composition & method & defect level above the valence band [meV] \\
\hline
SiC (P63mc, 4H, acceptor, for Al) & experiment & 195 \\
SiC (P63mc, 6H, acceptor, shallowest level, for B) & experiment & 300 \\
AlN (film, acceptor, thermal activation energy, heavily Mg-doped, for Mg) & experiment & 630 \\
GaAs (deep donor, +/0 transition, for EL2 (As antisite)) & experiment & 770 \\
ZnSe (acceptor, approximate, for N) & experiment & 112 \\
Ge (singly ionized double acceptor, for Zn, 8 to 10 K) & experiment & 86.51 \\
Si (shallow acceptor, substitutional site, approximate value, for Al) & experiment & 70 \\
GaAs (EL2 donor, 0/+ level, zero-phonon line of valence-band hole recombination, for EL2, 40 K) & experiment & 773 \\